Values from experiment

Measurements on HoTiO3 (ferrimagnetic, non-collinear) yield a Curie temperature of 56 K.
By experiment, one obtains for CeCo4B (P6/mmm, CeCo4B type) a Curie temperature of 297 K.
By experiment, one obtains for Ho2CrSbO7 a Curie temperature of 10 K.
By experiment, one obtains for Fe (α) a Curie temperature of 1040 K.
By experiment, one obtains for Pd0.9640Ni0.0360 a Curie temperature of 24 K.
By experiment, one obtains for GdCo2 (crystalline) a Curie temperature of 404 K.
By experiment, one obtains for Ni47.8Mn30.8Ga21.4 (film, austenite, in 0.1 kOe field, nominal 100 nm film) a Curie temperature of 371 K.
By experiment, one obtains for Fe75P15C10 (amorphous) a Curie temperature of 597 K.